Values from experiment

MgSO4(H2O)7 | experimental | density 1.64 g/cm³
Nb4AlC3 | experimental | density 6.98 g/cm³
MgO (1473 K) | experimental | density 3.412 g/cm³
Ag0.879Pt0.121 | experimental | density 11.8 g/cm³
Sr(Fe0.5Sb0.5)O3 (perovskite-type) | experimental | density 6.008 g/cm³
UO3 (monoclinic) | experimental | density 8.25 g/cm³
Pt0.85Ir0.15 | experimental | density 21.4 g/cm³
Be2SiO4 (phenacite, 298 K) | experimental | density 2.96 g/cm³